Reported measurements

compound	diffusion prefactor D0 (experimental) [cm²/s]
Pd (Fm-3m, fcc, tritium isotope, dilute limit, for T)	0.00073
Fe (fcc, interstitial diffusion, for C)	0.23
Fe0.644Cr0.356 (polycrystal, for S, 1123 to 1473 K)	0.0618
GaAs (for Mn, 1013 to 1297 K)	0.0085
AgCl (for Br, 577 to 700 K)	90
UO2.16 (for O, 1073 to 1183 K)	0.0006
Mg1.8Fe0.2SiO4 (olivine, along IW oxygen buffer, for Cr, along a)	0.049
Li (polycrystal, Li-6 tracer, for Li, 308 to 451 K)	0.14
Zr (β, high-energy term of two-exponential fit, for Hf, 1190 to 1943 K)	0.3
H2O (ice, self-diffusion, for H2O, 213 to 273 K)	11
Cu (Fm-3m, A1, representative literature value, for Cu)	0.2
Au0.35Ni0.65 (for Au, 1123 to 1198 K)	0.51
Cu (for V, 955 to 1342 K)	2.5
Pt (dilute, for Au)	0.13
SiO2 (amorphous, vitreous silica, for H2, 1073 to 1323 K)	0.00095
Ni (for Ni, 1223 to 1293 K)	1.9